## SiO2 (quartz, isothermal, from elastic constants, 298 K)
Experimental results
bulk modulus: 37.12 GPa

## (Na0.16K0.76Ba0.05)(Mg2.98Fe0.01Ti0.01)(Si2.95Al1.05)O10(F1.3(OH)0.7) (C2/m, phlogopite)
Experimental results
bulk modulus: 50 GPa

## KI (adiabatic)
Experimental results
bulk modulus: 11.76 GPa

## Er
Experimental results
bulk modulus: 41 GPa

## Mg2SiO4 (Pnma, olivine)
Experimental results
bulk modulus: 128 GPa

## Au (approximate)
Experimental results
bulk modulus: 166 GPa

## CsI
Experimental results
bulk modulus: 13.3 GPa

## B6O (ceramic, with <1% B2O3, extrapolated to zero porosity, 298 K)
Experimental results
bulk modulus: 221 GPa

## Bi (trigonal, Reuss value derived from single-crystal elastic constants, 300 K)
Experimental results
bulk modulus: 32.5 GPa

## CuGeO3
Experimental results
bulk modulus: 40 GPa

## RbF (Fm-3m, rocksalt, isothermal, from compiled elastic constants, 298 K)
Experimental results
bulk modulus: 26.68 GPa

## MgF2 (PbO2 type)
Experimental results
bulk modulus: 69 GPa

## LiCl (isothermal, 298 K)
Experimental results
bulk modulus: 29.68 GPa

## Mg2SiO4 (orthorhombic, adiabatic)
Experimental results
bulk modulus: 129 GPa

## Be2SiO4 (phenacite, adiabatic, 298 K)
Experimental results
bulk modulus: 212.8 GPa

## CaCO3 (calcite)
Experimental results
bulk modulus: 67.26 GPa

## LiScSiO4 (Pnma, olivine, isothermal, K' fixed at 4, 300 K)
Experimental results
bulk modulus: 118 GPa

## Ba (298 K)
Experimental results
bulk modulus: 9.61 GPa

## W (bcc)
Experimental results
bulk modulus: 305 GPa

## Rb (isothermal, 298 K)
Experimental results
bulk modulus: 2.66 GPa

## CdTe (F-43m, zincblende)
Experimental results
bulk modulus: 42.5 GPa

## Zn (adiabatic, from linear fit to elastic data, 512.1 K)
Experimental results
bulk modulus: 58 GPa

## Be (300 K)
Experimental results
bulk modulus: 120.4 GPa

## Ag (298 K)
Experimental results
bulk modulus: 97 GPa